Experimental results

Q: What unit cell has been measured for NaCl?
A: a = 5.63 Å.

Task: give the experimental result for SrAl2O4 (monoclinic).
Answer: unit cell a = 8.444 Å, b = 8.822 Å, c = 5.16 Å